Values from experiment

Researchers measured Ge (first acceptor level, for Zn) and found that its defect level above the valence band is 0.03 eV.

When ZnSe (donor (0/+), substitutional on cation site, for Fe) is measured, the defect level above the valence band is 1.1 eV.

Researchers measured Si (for Co-H complex) and found that its defect level above the valence band is 0.17 eV.

Researchers measured CdTe (acceptor, for Cu) and found that its defect level above the valence band is 0.15 eV.

When Si (acceptor, for thallium-carbon pair (X-center)) is measured, the defect level above the valence band is 0.18 eV.

Researchers measured Si (donor, pair axis along <100>, metastable, for Fe-Al pair) and found that its defect level above the valence band is 0.13 eV.

When Ge (acceptor, upper level of double acceptor, quenched-in, tentative assignment, for divacancy) is measured, the defect level above the valence band is 0.2 eV.

When Ge (substitutional, -/2- transition, dislocated Ge, for Cu) is measured, the defect level above the valence band is 0.33 eV.